Experimental results

Experiment gives Pd (for Pd, 1300 to 1800 K) a diffusion prefactor D0 of 0.2 cm²/s.
Experiments find that Co0.89Ni0.11 (for Ni, 1514 to 1683 K) has a diffusion prefactor D0 of 6.42 cm²/s.
Experiments find that Pt (Fm-3m, fcc, for O) has a diffusion prefactor D0 of 9.3 cm²/s.
Experiments find that Ti (Im-3m, β, for Ti, 1173 to 1573 K) has a diffusion prefactor D0 of 0.0002 cm²/s.
Experiment gives NiCr2O4 (for Cr) a diffusion prefactor D0 of 2.03e-05 cm²/s.
Experiment gives Cu (for Ni) a diffusion prefactor D0 of 1.1 cm²/s.
Experiment gives Ni (polycrystal, for Sn) a diffusion prefactor D0 of 30 cm²/s.
Experiments find that PbS (for S, 773 to 1023 K) has a diffusion prefactor D0 of 6.8e-05 cm²/s.
Experiments find that Ti (polycrystal, beta, high-energy term of two-exponential fit, for Ni, 1198 to 1873 K) has a diffusion prefactor D0 of 2 cm²/s.
Experiments find that GaAs (for S, 700 to 1250 K) has a diffusion prefactor D0 of 4000 cm²/s.
Experiment gives Ni0.732Al0.268 (Pm-3m, L1_2 (Cu3Au type), for Ni, 1193 to 1553 K) a diffusion prefactor D0 of 3.11 cm²/s.
Experiment gives CdS (for Cu) a diffusion prefactor D0 of 0.0015 cm²/s.
Experiments find that Th (β, 25-220 ppm O, for O, 1713 to 1973 K) has a diffusion prefactor D0 of 0.0013 cm²/s.
Experiments find that Ge (slow component, for Cu, 873 to 973 K) has a diffusion prefactor D0 of 0.04 cm²/s.
Experiments find that V (polycrystal, for S, 1593 to 1793 K) has a diffusion prefactor D0 of 0.031 cm²/s.
Experiment gives Fe (Im-3m, bcc, for N) a diffusion prefactor D0 of 0.001 cm²/s.
Experiments find that Ti (Im-3m, polycrystal, β, for Zr, 1193 to 1773 K) has a diffusion prefactor D0 of 0.0047 cm²/s.
Experiment gives Nb (for N, 873 to 1173 K) a diffusion prefactor D0 of 0.000616 cm²/s.
Experiments find that Ni (fcc, dilute limit, for T) has a diffusion prefactor D0 of 0.0043 cm²/s.
Experiment gives Y (for Y, in the basal plane, 1173 to 1573 K) a diffusion prefactor D0 of 5.2 cm²/s.
Experiments find that InSb (with activation energy 0.52 eV, for Cd) has a diffusion prefactor D0 of 1.23e-09 cm²/s.
Experiment gives GaAs (for Mn, 700 to 1250 K) a diffusion prefactor D0 of 0.65 cm²/s.
Experiments find that Al0.469Li0.531 (polycrystal, for Li, 300 to 419 K) has a diffusion prefactor D0 of 2.58e-07 cm²/s.
Experiments find that Be (for Fe, 973 to 1349 K) has a diffusion prefactor D0 of 0.53 cm²/s.
Experiments find that Bi (for Bi, along c) has a diffusion prefactor D0 of 0.001 cm²/s.
Experiments find that NiO (for Ni, 1013 to 1673 K) has a diffusion prefactor D0 of 0.017 cm²/s.
Experiment gives Si (for Li, 373 to 1073 K) a diffusion prefactor D0 of 0.0094 cm²/s.
Experiments find that NbO2 (P42/mnm, rutile, representative literature value, for O) has a diffusion prefactor D0 of 0.015 cm²/s.
Experiment gives Mo (for H, 798 to 898 K) a diffusion prefactor D0 of 7.6e-05 cm²/s.
Experiments find that U (for Sr, 1073 to 1273 K) has a diffusion prefactor D0 of 2.38 cm²/s.
Experiments find that Al2O3 (tritium, for H, 873 to 1273 K) has a diffusion prefactor D0 of 3.26 cm²/s.
Experiments find that Mo (for N, 1373 to 2273 K) has a diffusion prefactor D0 of 0.21 cm²/s.